Reported measurements

Measurements on GaAs (acceptor, Cr2+ (3d4) level, Ga site, for Cr) yield a defect level above the valence band of 0.75 eV.
Measurements on GaN (shallow acceptor, Ga site, for Mg) yield a defect level above the valence band of 0.2 eV.
By experiment, one obtains for Si (single donor level (0/+), p-type, for vacancy) a defect level above the valence band of 0.05 eV.
By experiment, one obtains for GaN (acceptor, approximate, from broad emission band assuming conduction band to acceptor recombination, for Hg, 2 K) a defect level above the valence band of 0.4 eV.